Reported measurements

## Zr (α, chemical diffusion, for N, 1623 to 2023 K)
Measured results
diffusion prefactor D0: 0.3 cm²/s

## TiO2 (about 150 ppm Al2O3 impurity, for O)
Measured results
diffusion prefactor D0: 0.002 cm²/s

## Y (for Y, in the basal plane, 1173 to 1573 K)
Measured results
diffusion prefactor D0: 5.2 cm²/s

## Si (low impurity concentration, for He, along [111])
Measured results
diffusion prefactor D0: 0.11 cm²/s

## Ti (Im-3m, β, below about 1200 C, for Mn)
Measured results
diffusion prefactor D0: 0.0076 cm²/s

## GaAs (self-diffusion, As overpressure about 1 atm, for Ga)
Measured results
diffusion prefactor D0: 43 cm²/s

## Au (self-diffusion, for Au, 1073 to 1293 K)
Measured results
diffusion prefactor D0: 0.16 cm²/s

## Cu0.506Pt0.494 (for Cu, 1273 to 1566 K)
Measured results
diffusion prefactor D0: 0.027 cm²/s

## In2O3 (for O)
Measured results
diffusion prefactor D0: 0.029 cm²/s

## Cr0.2Fe0.8 (interdiffusion, for Cr-Fe, 974 to 1124 K)
Measured results
diffusion prefactor D0: 60 cm²/s

## Pd (Fm-3m, fcc, for H)
Measured results
diffusion prefactor D0: 0.0084 cm²/s

## Th (polycrystal, β, for Zr, 1773 to 1873 K)
Measured results
diffusion prefactor D0: 17300 cm²/s

## Fe0.8V0.2 (α, chemical interdiffusion, for V, 1223 to 1523 K)
Measured results
diffusion prefactor D0: 0.71 cm²/s

## Al0.206Fe0.794 (polycrystal, for Co)
Measured results
diffusion prefactor D0: 22 cm²/s

## Si (low dopant concentration, below 1e18 cm-3, for As)
Measured results
diffusion prefactor D0: 22.9 cm²/s

## GaAs (for Cd, 700 to 1250 K)
Measured results
diffusion prefactor D0: 0.05 cm²/s